Experimental results

compound	unit cell (experimental)
Sb (rhombohedral, hexagonal axes)	a = 4.307 Å, c = 11.273 Å
Ce2AlO3N (tetragonal)	a = 3.736 Å, c = 12.72 Å
WB (CrB type, high-temperature form, marked 1850 C)	a = 3.19 Å, b = 8.4 Å, c = 3.07 Å
Mn3O4 (tetragonally distorted spinel, pseudo-cubic spinel cell, 723 K)	a = 8.15 Å, c = 9.47 Å
ThCu2Si2 (I4/mmm, ThCr2Si2 type)	a = 4.104 Å, c = 9.864 Å
GdNi4In (F-43m, MgCu4Sn type)	a = 7.059 Å
Na5Hg2 (hexagonal)	a = 9.39 Å, c = 53.1 Å
Zn(NH3)CO3	a = 9.145 Å, b = 7.596 Å, c = 5.498 Å